Values from experiment

When Fe0.68Al0.17Si0.15 (powder, bcc disordered, mean of distribution, mechanically alloyed 24 h, nanocrystalline, for Fe) is measured, the hyperfine field is 19.2 T.
Researchers measured BaFe10Mn2O19 (hexaferrite, 4f2 site, for Fe, 80 K) and found that its hyperfine field is 53.1 T.
When Fe (dilute W impurity in Fe host, for W) is measured, the hyperfine field is 71.4 T.
When FeO(OH) (feroxyhite (delta'), sextet S1, for Fe, 4 K) is measured, the hyperfine field is 52.5 T.
Researchers measured Fe3O4 (powder, spinel, tetrahedral A site, fine co-precipitated powder, for Fe, 298 K) and found that its hyperfine field is 48.3 T.
When Fe0.72Pt0.28 (Fm-3m, disordered fcc (A1), for Fe, 5 K) is measured, the hyperfine field is 36.3 T.
Researchers measured CuFeS2 (powder, chalcopyrite, subordinate maximum of field distribution, 42 nm crystallites, for Fe, 110 K) and found that its hyperfine field is 35.5 T.
Researchers measured FeB (polycrystal, FeB phase in arc-melted Fe-B specimen, for Fe, 298 K) and found that its hyperfine field is 11.9 T.
When La2Co14B (4c site, for Co, along c, 4.2 K) is measured, the hyperfine field is 15.62 T.
Researchers measured KFeF3 (stress-free, for Fe, 77 K) and found that its hyperfine field is 17.2 T.
When Y2Fe14B (average over Fe sites, for Fe, 4.2 K) is measured, the hyperfine field is 34.1 T.
When Yb2Cu2O5 (powder, average of two Yb sites, for Yb, 2 K) is measured, the hyperfine field is 135 T.
Researchers measured YFe2 (for Y, 4.2 K) and found that its hyperfine field is 22.02 T.
When Fe3O4 (Fd-3m, magnetite, tetrahedral site, for Fe, 300 K) is measured, the hyperfine field is 49 T.
When Fe(OH)3 (bernalite, for Fe, 300 K) is measured, the hyperfine field is 41.5 T.
Researchers measured GdCo2 (for Co, 4.2 K) and found that its hyperfine field is 6.13 T.
Researchers measured CoO (dilute Fe2+ impurity from Co-57 decay, low temperature, for Fe) and found that its hyperfine field is 20 T.
Researchers measured Ca0.5La0.5FeO2.701 (powder, perovskite, tetrahedral Fe3+, S=5/2, 11% component, for Fe) and found that its hyperfine field is 44.4 T.
When Fe3O4 (Fd-3m, powder, magnetite, site B, minor phase in reduced and passivated particles, for Fe, 298 K) is measured, the hyperfine field is 45.3 T.
When Fe3O4 (Fd-3m, powder, magnetite, spinel, tetrahedral A site, Fe3+; steam generator corrosion product, sample L789, for Fe) is measured, the hyperfine field is 49 T.
When Fe0.65Al0.35 (mean of broad hyperfine field distribution, low temperature, for Fe) is measured, the hyperfine field is 14 T.
Researchers measured La2Fe14B (16k1 site, for Fe, 298 K) and found that its hyperfine field is 28.6 T.
When Fe0.88Si0.12 (Fe with 1 or 2 Si nearest neighbours, unresolved, for Fe) is measured, the hyperfine field is 28.64 T.
Researchers measured Y2Fe14B (16k2 site, for Fe, 298 K) and found that its hyperfine field is 28.7 T.
When Y2Fe14B (8j1 site, for Fe, 298 K) is measured, the hyperfine field is 26.2 T.
When TmS (low temperature, average of a distribution, for Tm) is measured, the hyperfine field is 291 T.
Researchers measured Fe2O3 (maghemite (γ), both sextets, for Fe, 298 K) and found that its hyperfine field is 50 T.
Researchers measured Fe2O3 (maghemite, for Fe, 295 K) and found that its hyperfine field is 50 T.
When YFe0.75Cr0.25O3 (powder, orthorhombic perovskite, octahedral site, sextet with 49% area, for Fe, 77 K) is measured, the hyperfine field is 53.8 T.
When Gd0.2Nd0.8Fe4B4 (Gd site, below magnetic ordering temperature; rare-earth content actually 1+epsilon, for Gd) is measured, the hyperfine field is 25.6 T.
Researchers measured Fe3O4 (Fd-3m, inverse spinel, B-site Fe2.5+, for Fe, 298 K) and found that its hyperfine field is 45.7 T.
When EuNi2As2 (saturation value, for Eu) is measured, the hyperfine field is 36.5 T.